Measurements on Cu2Al7(OH)13(AsO4)4(H2O)11.5 (at 589 nm, ceruleite) yield a refractive index of 1.6.